Laboratory data

When Mo (bcc) is measured, the elastic constant C12 is 163 GPa. When Al (extrapolated to 0 K, 0 K) is measured, the elastic constant C12 is 62 GPa. When Zn (P63/mmc, hcp, adiabatic, 295 K) is measured, the elastic constant C12 is 36 GPa. When LiIO3 (α, hexagonal) is measured, the elastic constant C12 is 32 GPa.